Measured properties

CeFeAsO0.75H0.25 (P4/nmm, ZrCuSiAs type) by measurement -> superconducting temperature 48 K
Ga by measurement -> superconducting temperature 1.08 K
Pb0.99Tl0.01 by measurement -> superconducting temperature 7.2 K
NbBe2 (Laves phase) by measurement -> superconducting temperature 2.6 K
(V0.988Mo0.012)3Si (Pm-3n, Cr3Si type) by measurement -> superconducting temperature 14 K
Nb0.55Ti0.45 (Im-3m, bcc) by measurement -> superconducting temperature 9.4 K
Zr3Au by measurement -> superconducting temperature 0.92 K
Ti (α) by measurement -> superconducting temperature 0.4 K
TlBa2Ca2Cu3O9 (film, Tl-1223, zero resistance, electrodeposited on SrTiO3, oxygen content nominal) by measurement -> superconducting temperature 102 K
Ba2DyCu3O7 (one rounded value for the whole rare-earth series) by measurement -> superconducting temperature 90 K
Cu2.7Mo6S8 (film, evaporated film, also contains free Mo) by measurement -> superconducting temperature 8.1 K
Be (amorphous, metastable) by measurement -> superconducting temperature 6.5 K
Nb0.44Ti0.56 (zero field) by measurement -> superconducting temperature 10 K
Ti0.10Nb0.90 (nominal composition) by measurement -> superconducting temperature 9.61 K
TaNbHfZrTiV (Im-3m, bcc, arc-melted, nominal composition) by measurement -> superconducting temperature 5.09 K
YBa2Cu3O7 (film, laser-deposited on SrTiO3) by measurement -> superconducting temperature 88.6 K